In the laboratory, Au shows a Young's modulus of 78.4 GPa.
According to lab measurements, Al23O27N5 (ceramic, spinel-type ALON) has a Young's modulus of 321 GPa.